Experimental results

Al2SiO5 (kyanite, mean, tetrahedral Si2 site, for Si-O) | lab-measured | bond length 1.636 Å
ZnS (for Zn-S) | lab-measured | bond length 2.34 Å
Ti (P63/mmc, hcp, for Ti-Ti, 298 K) | lab-measured | bond length 2.89 Å
CuO (four short bonds, for Cu-O) | lab-measured | bond length 1.95 Å
LiAs (within As spiral chains, for As-As) | lab-measured | bond length 2.46 Å
Li3N (P6/mmm, Li(2)-N, three-coordinate Li, in plane, for Li-N) | lab-measured | bond length 2.116 Å
CaWO4 (I41/a, scheelite, for Ca-O) | lab-measured | bond length 2.44 Å
GeI2 (hexagonal, for Ge-I) | lab-measured | bond length 2.99 Å
BaF2 (8-coordinate Ba, for Ba-F) | lab-measured | bond length 2.68 Å
TaSe3 (P21/m, TaSe3 type, monoclinic, shortest Se-Se pair, in type II chain, for Se-Se) | lab-measured | bond length 2.576 Å
PdPS (Pbcn, PdPS type, orthorhombic, for Pd-P) | lab-measured | bond length 2.29 Å
Eu2SnS5 (Sn2 site, shortest of four bonds, for Sn-S) | lab-measured | bond length 2.32 Å